formula, source, hole mobility [cm²/(V s)]
"CdTe (F-43m, zincblende, Hall)", measured, 70
"LaCuOSe (P4/nmm, film, undoped, epitaxial, 298 K)", measured, 8
"InSb (F-43m, zincblende, 78 K)", measured, 5000
"GaSb (F-43m, zincblende, 77 K)", measured, 6000
"Te (intrinsic range, 358 K)", measured, 700
"GaAs (rounded to two digits, 298 K)", measured, 400
"SnS (film, 1.4e+15 carriers per cm³, p-type, spray pyrolysis at 350 C)", measured, 139
"GaSb (impurity-free, nondegenerate, Hall, 300 K)", measured, 1400
"BN (cubic, p-type, acceptor concentration 5e18 cm-3, 300 K)", measured, 500
"Si (intrinsic, 298 K)", measured, 470
"PbSe (largest measured, nearly pure, 300 K)", measured, 900
"Cu2ZnSnSe4 (film, 7.1e+16 carriers per cm³, electrodeposited and selenised, Cu:Zn:Sn:Se = 20:11:13:56)", measured, 0.1
"ZnSe (6.4e+12 carriers per cm³, p-type, Li-doped, grown at optimum Zn vapour pressure)", measured, 78
Sn3As2, measured, 270
"InAs (approximate value, 300 K)", measured, 460
"LaCuOSe (film, 1.7e+21 carriers per cm³, Mg-doped, degenerate p-type, epitaxial film, Hall, 298 K)", measured, 3.4
"GaN (P63mc, wurtzite, highest value)", measured, 30
"CdTe (F-43m, zincblende, p-type doped, highest value)", measured, 80
"Ge (Fd-3m, diamond, 298 K)", measured, 1820
"In0.09Ga0.91N (film, p-type, Mg-doped, approximate peak value, Hall, 150 K)", measured, 40
"CuGaSe2 (I-42d, p-type, 0.1 ohm cm, 300 K)", measured, 15
"GaP (F-43m, zincblende, typical moderately doped material, 300 K)", measured, 150
"HgI2 (α (red, tetragonal))", measured, 4
Cd0.8Zn0.2Te (300 K), measured, 120